Experimental results

formula & method & piezoelectric coefficient d22 [pC/N] \\
\hline
Li2SO4(H2O) (left crystal, Y parallel b, Z parallel c) & experiment & 16 \\
LiNbO3 (rhombohedral) & experiment & 20 \\
Ag3AsS3 (R3c, proustite) & experiment & 12 \\
LiTaO3 & experiment & 7.9 \\